By experiment, one obtains for NH4HF2 (at 589 nm, solid, greatest principal value, 298 K) a refractive index of 1.394.
By experiment, one obtains for La2S3 (I-43d, γ, Th3P4-defect structure, over 1-15 um wavelength) a refractive index of 2.6.